In the laboratory, CaAl4O7 (ceramic, mean coefficient up to the stated temperature, 373 K) shows a linear thermal expansion coefficient of 1.2 10⁻⁶/K. According to lab measurements, MgAl2O4 (ceramic, spinel) has a linear thermal expansion coefficient of 6.6 10⁻⁶/K. According to lab measurements, Al (293 to 873 K) has a linear thermal expansion coefficient of 28 10⁻⁶/K. According to lab measurements, (ZrO2)0.92(Y2O3)0.08 (298 to 1273 K) has a linear thermal expansion coefficient of 10.7 10⁻⁶/K. In the laboratory, SiO2 (α-quartz, in the basal plane, 298 K) shows a linear thermal expansion coefficient of 14.8 10⁻⁶/K. According to lab measurements, Sr1.6Sm0.4MgMoO6 (perovskite, oxygen-deficient, in N2, 573 to 1273 K) has a linear thermal expansion coefficient of 13.5 10⁻⁶/K. In the laboratory, Cu (polycrystal, electrodeposited, pyrophosphate bath, 293 to 473 K) shows a linear thermal expansion coefficient of 16.7 10⁻⁶/K. According to lab measurements, ZrBe13 (polycrystal, 300 to 589 K) has a linear thermal expansion coefficient of 11.7 10⁻⁶/K. In the laboratory, Fe2TiO5 (along c) shows a linear thermal expansion coefficient of 3 10⁻⁶/K. According to lab measurements, (ZrO2)0.92(Y2O3)0.08 (298 to 1273 K) has a linear thermal expansion coefficient of 10.5 10⁻⁶/K. According to lab measurements, InP (300 K) has a linear thermal expansion coefficient of 4.75 10⁻⁶/K. According to lab measurements, Si3N4 (polycrystal, approximate mean value, 298 to 1273 K) has a linear thermal expansion coefficient of 3.2 10⁻⁶/K. According to lab measurements, CaO (cubic) has a linear thermal expansion coefficient of 12.6 10⁻⁶/K. In the laboratory, Si3N4 (ceramic, sintered SSN, 293 to 1273 K) shows a linear thermal expansion coefficient of 3.3 10⁻⁶/K. According to lab measurements, TiC (Fm-3m, NaCl type, 297 to 811 K) has a linear thermal expansion coefficient of 7.42 10⁻⁶/K. According to lab measurements, C (P63/mmc, graphite, in the basal plane, 273 to 423 K) has a linear thermal expansion coefficient of -1.5 10⁻⁶/K.